{"formula": "Fe2O3 (R-3c, α, hematite, spins along c below Morin temperature 260 K)", "source": "measured", "magnetic order": "antiferromagnetic"}
{"formula": "Ho2O2SO4 (orthorhombic)", "source": "measured", "magnetic order": "antiferromagnetic"}
{"formula": "CeRhGe3 (I4mm, BaNiSn3 type)", "source": "measured", "magnetic order": "antiferromagnetic"}
{"formula": "EuO (film, thin film)", "source": "measured", "magnetic order": "ferromagnetic"}
{"formula": "Nd0.7Sr0.3MnO3", "source": "measured", "magnetic order": "ferromagnetic"}
{"formula": "LiTbF4", "source": "measured", "magnetic order": "ferromagnetic"}
{"formula": "CoCrFeNiAl1.25 (also ferromagnetic at 300 K)", "source": "measured", "magnetic order": "ferromagnetic"}
{"formula": "ErBa2Cu3O7 (oxygen content 7-δ, δ not stated; Er moments order)", "source": "measured", "magnetic order": "antiferromagnetic"}
{"formula": "NdGa2 (P6/mmm, AlB2 type)", "source": "measured", "magnetic order": "antiferromagnetic"}
{"formula": "KMnF3 (canted with weak ferromagnetism below 81.5 K)", "source": "measured", "magnetic order": "antiferromagnetic"}
{"formula": "Fe (Fm-3m, γ (fcc), coherent metastable precipitates in Cu matrix)", "source": "measured", "magnetic order": "antiferromagnetic"}
{"formula": "LaFeAsO (orthorhombic)", "source": "measured", "magnetic order": "antiferromagnetic"}
{"formula": "V2O3 (monoclinic, insulating phase)", "source": "measured", "magnetic order": "antiferromagnetic"}
{"formula": "Gd2Fe14B (collinear)", "source": "measured", "magnetic order": "ferrimagnetic"}
{"formula": "Mn2NiSn (disordered alloy, Ni and Mn mixed over sites)", "source": "measured", "magnetic order": "ferromagnetic"}
{"formula": "CsDy0.95Eu0.05(MoO4)2 (ferromagnetic along c, antiferromagnetic along a)", "source": "measured", "magnetic order": "antiferromagnetic"}